Reported measurements

Experiment gives K0.38Na0.52Li0.04Nb0.86Ta0.10Sb0.04O2.97 (ceramic) a piezoelectric coefficient d33 of 195 pC/N.

Experiment gives Bi0.5K0.5TiO3 (ceramic, hot-pressed, small Bi excess) a piezoelectric coefficient d33 of 101 pC/N.

Experiment gives Pb5Nb10O30 (ceramic, tungsten bronze, 298 K) a piezoelectric coefficient d33 of 85 pC/N.

Experiment gives PbZr0.52Ti0.48O3 (bulk) a piezoelectric coefficient d33 of 223 pC/N.

Experiments find that Pb0.9Ba0.1Mg0.3Nb0.6Ti0.1O3 (ceramic) has a piezoelectric coefficient d33 of 210 pC/N.

Experiment gives Ba(Ti0.96Sn0.04)O3 (ceramic, Y2O3-doped, maximum over doping level) a piezoelectric coefficient d33 of 454 pC/N.

Experiments find that Ba0.88Ca0.12Zr0.12Ti0.88O3 (ceramic) has a piezoelectric coefficient d33 of 215 pC/N.

Experiments find that PbIn0.14Mg0.1333Nb0.4067Ti0.32O3 (ceramic, textured, F001 93%, along [001]) has a piezoelectric coefficient d33 of 824 pC/N.

Experiment gives (K0.44Na0.52Li0.04)(Nb0.86Ta0.10Sb0.04)O3 (ceramic, <001> textured, 91% orientation degree, along [001]) a piezoelectric coefficient d33 of 416 pC/N.

Experiment gives Ba0.946Ca0.054Ti0.9098Sn0.0902O3 (ceramic, coexisting R, O and T phases at phase boundary) a piezoelectric coefficient d33 of 700 pC/N.

Experiment gives Li2B4O7 a piezoelectric coefficient d33 of 24 pC/N.

Experiments find that BaTiO3 (298 K) has a piezoelectric coefficient d33 of 85.7 pC/N.

Experiments find that Hf0.5Zr0.5O2 (film, direct effect, PLD film) has a piezoelectric coefficient d33 of 37.8 pC/N.

Experiment gives (BiFeO3)0.71(BaTiO3)0.29 (ceramic) a piezoelectric coefficient d33 of 75 pC/N.

Experiment gives BaTiO3 (ceramic, poled ceramic) a piezoelectric coefficient d33 of 191 pC/N.

Experiments find that Pb(Zn0.133Nb0.267Zr0.282Ti0.318)O3 (ceramic, perovskite, with sintering aid, sintered at 750 C) has a piezoelectric coefficient d33 of 277 pC/N.

Experiments find that PbMg0.193Nb0.387Ti0.42O3 (tetragonal, single-domain, 298 K) has a piezoelectric coefficient d33 of 260 pC/N.

Experiments find that Sr1.85Ca0.15NaNb5O15 (ceramic, tungsten bronze, textured 88%, RTGG) has a piezoelectric coefficient d33 of 162 pC/N.

Experiment gives BaTiO3 (ceramic, perovskite, approximate value, undoped ceramic) a piezoelectric coefficient d33 of 190 pC/N.

Experiment gives Bi4Ti2.95(Mn0.3333Nb0.6667)0.05O12 (ceramic, 298 K) a piezoelectric coefficient d33 of 32.1 pC/N.

Experiments find that BaTiO3 (ceramic, poled) has a piezoelectric coefficient d33 of 150 pC/N.

Experiments find that ((K0.5Na0.5)0.95Li0.05Nb0.93Sb0.07O3)0.98(BaZrO3)0.02 (ceramic, 001-textured, F001 85%) has a piezoelectric coefficient d33 of 234 pC/N.

Experiment gives PbNb2O6 a piezoelectric coefficient d33 of 100 pC/N.

Experiment gives Pb(Zr0.54Ti0.46)O3 (ceramic, perovskite, poled ceramic, 298 K) a piezoelectric coefficient d33 of 152 pC/N.

Experiment gives Na0.5K0.5NbO3 (ceramic, orthorhombic perovskite, hot pressed, poled ceramic) a piezoelectric coefficient d33 of 160 pC/N.

Experiment gives (K0.5Na0.5NbO3)0.98(BaTiO3)0.02 (ceramic) a piezoelectric coefficient d33 of 104 pC/N.

Experiment gives BaTiO3 (ceramic, sintered with 0.04 at% LiF) a piezoelectric coefficient d33 of 270 pC/N.

Experiment gives Bi0.48Na0.48Ba0.04Ti0.96Zr0.04O3 (ceramic, poled, static) a piezoelectric coefficient d33 of 112 pC/N.

Experiments find that Pb(Mg0.2233Nb0.4467Ti0.33)O3 (along [001]) has a piezoelectric coefficient d33 of 2400 pC/N.

Experiments find that PbNb2O6 (ceramic, poled ceramic) has a piezoelectric coefficient d33 of 100 pC/N.

Experiments find that K0.44Na0.56NbO3 (ceramic, with KCN sintering additive, poled ceramic) has a piezoelectric coefficient d33 of 98 pC/N.

Experiment gives BaTi0.89Sn0.11O3 (ceramic, R-O-T-C phase convergence, 298 K) a piezoelectric coefficient d33 of 1120 pC/N.